Reported measurements

Q: What density has been measured for Pb19Sb13S35Cl7 (ardaite, calculated from X-ray cell)?
A: 6.1 g/cm³.

Task: give the experimental result for VN (Fm-3m, B1 rock-salt, directly measured, not X-ray).
Answer: density 6 g/cm³

Q: What density has been measured for BN (c-BN, diamond-like)?
A: 3.4 g/cm³.

Q: What density has been measured for YVO4 (zircon type, synthetic)?
A: 4.2 g/cm³.

Task: give the experimental result for WSi2 (P6222, CrSi2 type (C40)).
Answer: density 10 g/cm³

Q: What density has been measured for AlTh (C2221)?
A: 8.1 g/cm³.

Q: What density has been measured for NaAl3Si3O10(OH)2 (paragonite, specific gravity)?
A: 2.9 g/cm³.

Q: What density has been measured for LiInSe2 (Pna21, orthorhombic)?
A: 4.5 g/cm³.

Task: give the experimental result for CuInS2 (I-42d, chalcopyrite, 298 K).
Answer: density 4.7 g/cm³

Task: give the experimental result for FeAl2O4 (hercynite, cubic).
Answer: density 4.3 g/cm³

Task: give the experimental result for Pt0.697Ir0.303.
Answer: density 22 g/cm³

Task: give the experimental result for VN (film, fcc).
Answer: density 6.1 g/cm³

Task: give the experimental result for Ag3Sb (dyscrasite, given as specific gravity).
Answer: density 9.7 g/cm³

Q: What density has been measured for BaFe10Al2O19 (powder, M-type hexaferrite)?
A: 5.1 g/cm³.

Task: give the experimental result for CdTe (F-43m, zinc blende, computed from lattice constant).
Answer: density 5.8 g/cm³

Task: give the experimental result for K2Ca(CO3)2 (buetschliite).
Answer: density 2.6 g/cm³

Task: give the experimental result for In2Te3 (F-43m, β, sphalerite).
Answer: density 5.7 g/cm³

Task: give the experimental result for Al2O3 (polycrystal, continuous fibre (fiber FP)).
Answer: density 4 g/cm³

Q: What density has been measured for As (hexagonal, specific gravity)?
A: 5.7 g/cm³.

Task: give the experimental result for Po (cubic, 293 K).
Answer: density 9.2 g/cm³

Q: What density has been measured for Sn (gray tin)?
A: 5.8 g/cm³.

Q: What density has been measured for Ca5(SiO4)2CO3 (spurrite, natural)?
A: 3 g/cm³.

Task: give the experimental result for K3PO4.
Answer: density 2.6 g/cm³

Q: What density has been measured for (NH4)2Mg(SO4)2(H2O)6 (P21/c, boussingaultite)?
A: 1.7 g/cm³.